Table 7. Band gap of some solids
Material	E_g (eV)
Cs2ZnGe3S8	3.32
Cd12Ge17B8O58	4.27